Values from experiment

Task: give the experimental result for MnSiO3 (rhodonite).
Answer: unit cell a = 7.699 Å, b = 12.22 Å, c = 6.702 Å

Q: What unit cell has been measured for GdMnTiO5 (HoMn2O5 type)?
A: a = 7.43 Å, b = 8.56 Å, c = 5.795 Å.